Experimental results

Task: give the experimental result for La5Mg0.5Ti3.5O15 (ceramic, at 6 GHz).
Answer: static permittivity 34

Task: give the experimental result for BeO (100% pure, at 1 MHz).
Answer: static permittivity 7.1

Task: give the experimental result for ZrSiO4 (I41/amd, zircon, along c).
Answer: static permittivity 12.6

Task: give the experimental result for PbSe (low frequency, 77 K).
Answer: static permittivity 227